Experimental results

Researchers measured N(SCl)2(AlCl4) (P21/m, monoclinic, mean, first AlCl4 unit, for Al-Cl) and found that its bond length is 2.1 Å.
When RbFeS2 (C2/c, for Fe-Fe) is measured, the bond length is 2.7 Å.